Reported measurements

In the laboratory, C (Fd-3m, diamond, indirect, approximate) shows a band gap of 5.45 eV.